| Compound | $E_g$ (eV) |
|---|---|
| silver niobate | 2.8 |
| GeO2 (rutile) | 4.68 |
| sodium antimonate | 3.6 |
| LiLu(MoO4)2 | 3.58 |